Values from experiment

formula, source, unit cell
K3Fe2S4, experimental, "a = 7.157 Å, b = 10.989 Å, c = 11.56 Å"
EuCl3(H2O)6 (298 K), experimental, b = 6.52 Å
Th7Se12 (hexagonal), experimental, a = 11.56 Å
EuErCuSe3 (KZrCuS3 type), experimental, "a = 4.056 Å, b = 13.357 Å, c = 10.46 Å"
MnO2 (ramsdellite), experimental, "a = 4.513 Å, b = 9.294 Å, c = 2.859 Å"
SiC (hexagonal polytypes), experimental, a = 3.081 Å
"ThB6 (Pm-3m, CaB6 type, 1283 K)", experimental, a = 4.139 Å
"Os2Si3 (orthorhombic Ru2Si3 type, 300 K)", experimental, "a = 11.124 Å, b = 8.932 Å, c = 5.57 Å"
"Li9.81Sn0.81P2.19S12 (tetragonal, 300 K)", experimental, "a = 8.738 Å, c = 12.717 Å"
"LaTe (Fm-3m, NaCl type)", experimental, a = 6.429 Å
NaSm3SiS7 (hexagonal), experimental, "a = 9.983 Å, c = 5.665 Å"
"KAl2(AlSi3O10)(OH)2 (muscovite, 298 K)", experimental, "a = 5.203 Å, b = 8.995 Å, c = 20.03 Å"